Values from experiment

Experiment gives Mg1.8Fe0.2SiO4 (olivine, derived from measured elastic moduli at T, elastic, 300 K) a Debye temperature of 731 K.
Experiment gives Nb0.6Rh0.4 (P42/mnm, σ, 0 K) a Debye temperature of 329 K.
Experiments find that Nb3Si (Pm-3n, A15) has a Debye temperature of 310 K.
Experiments find that Ge (Debye fit where cv is half the Dulong-Petit value, calorimetric) has a Debye temperature of 360 K.